The accepted value for the gap of BiCuSeO is 0.8 eV. Cu2BaSnSe4 is a semiconductor. Its gap is approximately 1.72 eV.